Values from experiment

Measurements on RbBr (Fm-3m, NaCl type) yield a zone-centre TO phonon of 88 cm⁻¹.

By experiment, one obtains for C (film, diamond, boron-doped strained CVD film, grown with 0.5% methane) a zone-centre TO phonon of 1332.8 cm⁻¹.

Measurements on TlBr yield a zone-centre TO phonon of 48 cm⁻¹.

Measurements on CdTe (film, 298 K) yield a zone-centre TO phonon of 146 cm⁻¹.

By experiment, one obtains for Si (neutron-irradiated) a zone-centre TO phonon of 517 cm⁻¹.

Measurements on AlN (film, E1, pulsed laser deposited film on Si, compressive stress) yield a zone-centre TO phonon of 686 cm⁻¹.

By experiment, one obtains for CdSe (A1 or E1 not distinguished) a zone-centre TO phonon of 173.8 cm⁻¹.

By experiment, one obtains for Cd0.1Zn0.9Te (ZnTe-like mode, 300 K) a zone-centre TO phonon of 182 cm⁻¹.

Measurements on MgO (1950 K) yield a zone-centre TO phonon of 355 cm⁻¹.

By experiment, one obtains for RbI (Fm-3m, NaCl type) a zone-centre TO phonon of 77.5 cm⁻¹.

By experiment, one obtains for CaF2 (Fm-3m, fluorite) a zone-centre TO phonon of 258 cm⁻¹.

By experiment, one obtains for RbI a zone-centre TO phonon of 74 cm⁻¹.